Reported measurements

Measurements on Zr (293 K) yield a Young's modulus of 100 GPa. Measurements on Pt (single crystal or bulk) yield a Young's modulus of 170 GPa. By experiment, one obtains for Ti0.7287Nb0.1980Ta0.0386Zr0.0348 (Im-3m, polycrystal, β (bcc), composition converted from wt%) a Young's modulus of 50 GPa. By experiment, one obtains for ZnS (CVD material) a Young's modulus of 74.5 GPa. Measurements on Mo (along [100], 298 K) yield a Young's modulus of 360 GPa. Measurements on Pd77.5Cu6Si16.5 (amorphous, 298 K) yield a Young's modulus of 88.8 GPa. By experiment, one obtains for C (graphite, whisker, along fibre axis) a Young's modulus of 686.47 GPa. By experiment, one obtains for SiO2 (amorphous, fused silica) a Young's modulus of 78.45 GPa. By experiment, one obtains for Al2O3 (ceramic, sintered ceramic of density 3.8 g/cm3) a Young's modulus of 350 GPa. By experiment, one obtains for Al (Fm-3m, fcc) a Young's modulus of 66 GPa. By experiment, one obtains for SiC (ceramic, hot pressed, 0% porosity, 293 K) a Young's modulus of 420 GPa. By experiment, one obtains for Cu (electrolytic copper, in tension) a Young's modulus of 117 GPa.